Laboratory data

Q: What formation enthalpy has been measured for NaCl (298 K)?
A: -97.8 kcal/mol.

Task: give the experimental result for As (yellow, relative to gray As, 298 K).
Answer: formation enthalpy 3.53 kcal/mol

Q: What formation enthalpy has been measured for DyCl3 (298 K)?
A: -239 kcal/mol.

Q: What formation enthalpy has been measured for ZnBr2?
A: -75.93 kcal/mol.

Q: What formation enthalpy has been measured for NbC0.489 (298 K)?
A: -21.55 kcal/mol.

Q: What formation enthalpy has been measured for TiO2 (amorphous, 298 K)?
A: -215.6 kcal/mol.

Q: What formation enthalpy has been measured for Ba(ClO4)2(H2O)3 (298 K)?
A: -405.4 kcal/mol.

Task: give the experimental result for TiCl3 (298 K).
Answer: formation enthalpy -172 kcal/mol

Q: What formation enthalpy has been measured for NH4I (298 K)?
A: -48.3 kcal/mol.

Task: give the experimental result for PbO (red, 298 K).
Answer: formation enthalpy -51.72 kcal/mol

Task: give the experimental result for RbCl (Fm-3m, NaCl type, 298 K).
Answer: formation enthalpy -103.3 kcal/mol

Q: What formation enthalpy has been measured for UO3 (amorphous, 298 K)?
A: -289.6 kcal/mol.

Q: What formation enthalpy has been measured for SbCl3 (298 K)?
A: -91.4 kcal/mol.

Task: give the experimental result for BaBr2(H2O) (298 K).
Answer: formation enthalpy -255.3 kcal/mol

Task: give the experimental result for K2CO3 (monoclinic).
Answer: formation enthalpy -273.93 kcal/mol

Q: What formation enthalpy has been measured for TiO2 (P42/mnm, rutile, 298 K)?
A: -218 kcal/mol.

Task: give the experimental result for Mg2Ge (298 K).
Answer: formation enthalpy -26 kcal/mol

Q: What formation enthalpy has been measured for KH (298 K)?
A: -15 kcal/mol.

Task: give the experimental result for NbCr2 (298 K).
Answer: formation enthalpy -5 kcal/mol

Q: What formation enthalpy has been measured for ThOBr2 (298 K)?
A: -283 kcal/mol.

Task: give the experimental result for ZnI2 (298 K).
Answer: formation enthalpy -49.8 kcal/mol

Q: What formation enthalpy has been measured for CdCl2(NH3)2 (298 K)?
A: -152 kcal/mol.

Q: What formation enthalpy has been measured for CsCl (from solid metal and gaseous halogen)?
A: -106.3 kcal/mol.

Q: What formation enthalpy has been measured for LuCl3(H2O)6 (298 K)?
A: -676.6 kcal/mol.